By experiment, one obtains for Si (initial heat of chemisorption, for O2) a heat of adsorption of 878.3 kJ/mol. Measurements on Pd ((110) face, initial heat, vanishing coverage, dissociative, for H2) yield a heat of adsorption of 103 kJ/mol.